{"formula": "Ge2Sb2Te5 (hexagonal)", "source": "experimental", "optical gap [eV]": 0.5}
{"formula": "CuGaSe2 (value at 0 K, 0 K)", "source": "experimental", "optical gap [eV]": 1.7}
{"formula": "VO2 (P21/c, monoclinic, approximate, low-temperature phase)", "source": "experimental", "optical gap [eV]": 0.7}
{"formula": "Mg2Sn (approximate, 298 K)", "source": "experimental", "optical gap [eV]": 0.2}
{"formula": "Bi2MoO6 (powder, orthorhombic, direct, nanosheet powder, UV-vis DRS Tauc plot)", "source": "experimental", "optical gap [eV]": 2.5}
{"formula": "Ti0.92Nb0.08O2 (I41/amd, film, anatase, direct allowed extrapolation, polycrystalline, Burstein-Moss widened, carrier density 1.9-2.0e21 cm-3, transmittance and reflectance)", "source": "experimental", "optical gap [eV]": 3.6}
{"formula": "SnO2 (P42/mnm, film, 1e+18 carriers per cm³, rutile, doped, Moss-Burstein shifted with carrier density)", "source": "experimental", "optical gap [eV]": 4.0}
{"formula": "Bi2S3 (Pnma, orthorhombic, optical absorption, 300 K)", "source": "experimental", "optical gap [eV]": 1.3}
{"formula": "CuYO2", "source": "experimental", "optical gap [eV]": 3.5}
{"formula": "TiO2 (I41/amd, film, anatase, sputtered at 0.65 mTorr O2, annealed in air, 88% packing density)", "source": "experimental", "optical gap [eV]": 3.3}
{"formula": "Si0.72H0.28 (amorphous, film, a-Si:H, 28 at.% H, deposited at 120 C, Tauc plot)", "source": "experimental", "optical gap [eV]": 1.9}
{"formula": "AgGaSe2 (300 K)", "source": "experimental", "optical gap [eV]": 1.8}
{"formula": "SnO2 (direct forbidden, along c)", "source": "experimental", "optical gap [eV]": 3.9}
{"formula": "PbTe (Fm-3m, rock salt, infrared absorption)", "source": "experimental", "optical gap [eV]": 0.3}
{"formula": "K0.5Bi0.5TiO3 (ceramic, direct-gap Tauc extrapolation, UV-visible Tauc plot)", "source": "experimental", "optical gap [eV]": 3.0}
{"formula": "Zn0.9Ni0.1O (film, nominal 10% Ni doping, Tauc plot)", "source": "experimental", "optical gap [eV]": 3.2}